- MgO (for O, 1273 to 1423 K): activation energy of diffusion (lab-measured) 3.56 eV